In the laboratory, Tl0.5Pb0.5Sr2CaCu2O7 (P4/mmm) shows a unit cell of a = 3.791 Å, c = 12.06 Å.